{"formula": "LiF (280 K)", "source": "measured", "elastic constant C44 [GPa]": 63.1}
{"formula": "SiO2 (α-quartz, constant electric field, 298 K)", "source": "measured", "elastic constant C44 [GPa]": 57.9}
{"formula": "Al", "source": "measured", "elastic constant C44 [GPa]": 31.62}
{"formula": "Ti0.7163Cr0.2837 (β (bcc), brine quenched)", "source": "measured", "elastic constant C44 [GPa]": 47.7}
{"formula": "GaP (298 K)", "source": "measured", "elastic constant C44 [GPa]": 70.5}
{"formula": "NaCl (rocksalt, adiabatic)", "source": "measured", "elastic constant C44 [GPa]": 12.6}
{"formula": "TiO2 (P42/mnm, rutile)", "source": "measured", "elastic constant C44 [GPa]": 120}
{"formula": "Fe3O4 (298 K)", "source": "measured", "elastic constant C44 [GPa]": 97.1}
{"formula": "Fe3O4 (magnetite)", "source": "measured", "elastic constant C44 [GPa]": 97}
{"formula": "NaF (cubic, 300 K)", "source": "measured", "elastic constant C44 [GPa]": 28.22}
{"formula": "InSb (150 K)", "source": "measured", "elastic constant C44 [GPa]": 30.96}
{"formula": "LiBr (Fm-3m, rocksalt)", "source": "measured", "elastic constant C44 [GPa]": 19.3}